Experimental results

In the laboratory, Kr (Fm-3m, fcc, below -157.385 C) shows a unit cell of a = 5.81 Å.